- NaF (Fm-3m, rocksalt, isothermal, from compiled compressibilities, 298 K): bulk modulus (experimental) 46.5 GPa
- Cr (298 K): bulk modulus (experimental) 161.87 GPa
- Mg1.7Fe0.22SiH0.16O4 (Fd-3m, hydrous ringwoodite (γ), adiabatic, Voigt-Reuss-Hill average): bulk modulus (experimental) 176 GPa
- Gd: bulk modulus (experimental) 38.3 GPa
- RbBr (derived from single-crystal elastic constants, 298 K): bulk modulus (experimental) 13.8 GPa
- SiO2 (silica): bulk modulus (experimental) 38 GPa
- Na0.62WO3 (P4/mbm, tetragonal perovskite, C4/mmb, low-pressure phase): bulk modulus (experimental) 119 GPa
- ZnS (F-43m, powder, B3, 10 um grain size): bulk modulus (experimental) 68 GPa
- Sc (P63/mmc, hcp): bulk modulus (experimental) 54.6 GPa
- Fe (Fm-3m, fcc (gamma), average over temperature range, not isothermal, 1200 to 2100 K): bulk modulus (experimental) 127 GPa
- MgO (Fm-3m, rocksalt): bulk modulus (experimental) 155 GPa
- Nb (from measured single-crystal elastic constants, 300 K): bulk modulus (experimental) 174.3 GPa
- Ca2Mg5Si8O22(OH)2 (tremolite): bulk modulus (experimental) 85 GPa
- Cd (zero-temperature value, 0 K): bulk modulus (experimental) 52.5 GPa
- Mg (isothermal): bulk modulus (experimental) 35.6 GPa
- Zn: bulk modulus (experimental) 60 GPa
- Mn3Al2Si3O12 (Ia-3d, garnet, adiabatic, Hill average from single-crystal constants, 298 K): bulk modulus (experimental) 171.8 GPa
- CsI (isothermal, Vinet fit): bulk modulus (experimental) 13.5 GPa
- Sc: bulk modulus (experimental) 56.9 GPa
- YFe4P12 (Im-3, filled skutterudite): bulk modulus (experimental) 144 GPa
- EuCu2Si2 (polycrystal, derived from Rayleigh wave modulus as 2 c_R, relation checked by LA phonon velocity, 298 K): bulk modulus (experimental) 108 GPa
- KF (Pm-3m, B2, high-pressure phase, extrapolated to zero pressure): bulk modulus (experimental) 37 GPa
- CaSe (isothermal, 298 K): bulk modulus (experimental) 52 GPa
- Mo (polycrystal, bcc): bulk modulus (experimental) 263 GPa